Reported measurements

Task: give the experimental result for WO3 (amorphous, film, electrodeposited, longest deposition time (thickest film), optical absorption).
Answer: optical gap 3.3 eV

Task: give the experimental result for Cs3Bi2Br9 (powder, antisolvent-precipitated powder, 500 nm to 1 um particles, diffuse reflectance Tauc plot).
Answer: optical gap 2.63 eV